Values from experiment

[experimental] CdS (hexagonal): melting point = 1477 °C
[experimental] Li2Si: melting point = 760 °C
[experimental] YC (incongruent (peritectic)): melting point = 1950 °C
[experimental] Cs3Hg20 (congruent): melting point = 158 °C
[experimental] S (monoclinic, to equilibrium liquid mixture): melting point = 114.5 °C
[experimental] Tl2O: melting point = 596 °C
[experimental] As4S4 (monoclinic): melting point = 320 °C
[experimental] SnBr2I2 (hexagonal): melting point = 50 °C
[experimental] Rb2MnF4 (I4/mmm, K2NiF4 type, incongruent): melting point = 796 °C
[experimental] ThO2: melting point = 3377 °C
[experimental] BiCl3 (approximate): melting point = 232 °C
[experimental] Pt0.9505Au0.0495: melting point = 1740 °C
[experimental] PbTe (cubic): melting point = 917 °C
[experimental] Ba2Cd (incongruent): melting point = 411 °C
[experimental] KAlSi3O8 (potash feldspar, incongruent): melting point = 1150 °C
[experimental] Ba (Im-3m, bcc): melting point = 725 °C